KCl (supersaturated with 0.24% Mn2+) | lab-measured | unit cell a = 6.3 Å